When Mn2.9Sn0.1O4 (I41/amd, hausmannite type) is measured, the saturation moment per atom is 0.19 μB.